Experimental results

Researchers measured ZrN0.82 and found that its Seebeck coefficient is -4.9 μV/K.

Researchers measured Bi1.95Ba1.95Rh0.1O4(RhO2)1.8 (misfit layered, CdI2-like RhO2 layers, metallic, 300 K) and found that its Seebeck coefficient is 90 μV/K.

When Sb2Te3 (film, 2.4e+18 carriers per cm³, p-type, grown by ALD at 80 °C, 298 K) is measured, the Seebeck coefficient is 146 μV/K.

Researchers measured Au (273.1 K) and found that its Seebeck coefficient is 1.72 μV/K.

When CeC2 (I4/mmm, polycrystal, CaC2 type, 293 K) is measured, the Seebeck coefficient is -0.2 μV/K.

When PuC (approximate value) is measured, the Seebeck coefficient is 10 μV/K.

Researchers measured Pb0.985K0.015Te0.70Se0.25S0.05 (4.9e+19 carriers per cm³, p-type, 298 K) and found that its Seebeck coefficient is 33.492 μV/K.

Researchers measured WO2 (polycrystal, spark plasma sintered, 863 K) and found that its Seebeck coefficient is -22 μV/K.